Values from experiment

formula	Vickers hardness (measured) [kgf/mm²]
Co (polycrystal, annealed, 99.9% pure)	170
Al2O3 (298 K)	2240
AgCuS (stromeyerite, natural mineral, 100 g load)	41
Zr (polycrystal, plasma e-beam melted ingot; 682 ppm O, 10.4 ppm H)	134
Ru (P63/mmc, hcp (A3), melted)	455
K2SO4 ((110) face)	100
CoCrFeNi (polycrystal, fcc, as-built by plasma arc additive manufacturing)	139
Mg85Y10Cu5 (amorphous, rapidly quenched ribbon)	205